Values from experiment

Researchers measured NiSb (P63/mmc, at 546 nm, breithauptite, R'e, apparent extraordinary ray, along c) and found that its reflectance is 36.9 %.
Researchers measured Zr (at 10000 nm, electron-beam melted, polished, rms roughness 0.19 um, 298 K) and found that its reflectance is 91.5 %.
When Bi2Se2Te (at 420 nm, skippenite, R1, lower reflectance of anisotropic section, natural sample) is measured, the reflectance is 41 %.
Researchers measured W (at 413.3 nm) and found that its reflectance is 45.9 %.
Researchers measured CoFe (wairauite, polished ore mineral, visible light, rounded) and found that its reflectance is 54 %.
Researchers measured CdTe (at 13780 nm) and found that its reflectance is 20 %.
Researchers measured CaSb10O10S6 (C2/c, at 589 nm, sarabauite, R1, polished section) and found that its reflectance is 19.1 %.
Researchers measured Bi2S3 (bismuthinite, white light, natural mineral, mean value) and found that its reflectance is 45.4 %.
Researchers measured CuS (P63/mmc, at 486 nm, covellite, in the basal plane) and found that its reflectance is 11.3 %.
When Cu7Hg6 (at 580 nm, kolymite) is measured, the reflectance is 73.6 %.
When Mg2SiO4 (at 589 nm, forsterite) is measured, the reflectance is 6.05 %.
Researchers measured Cu4Fe5S8 (at 400 nm, haycockite, R2, polished section) and found that its reflectance is 13.5 %.